Task: give the experimental result for Hg2Ba2YCu2O8 (tetragonal, oxygen-deficient, O8-delta).
Answer: unit cell a = 3.86 Å, c = 28.91 Å

Task: give the experimental result for BaTi0.96Zr0.04O3 (Pm-3m, powder, cubic perovskite).
Answer: unit cell a = 4.02 Å

Task: give the experimental result for Te (selenium structure, hexagonal).
Answer: unit cell a = 4.44 Å

Task: give the experimental result for PrBrH0.70 (R-3m, ZrCl type).
Answer: unit cell a = 4.03 Å, c = 29.39 Å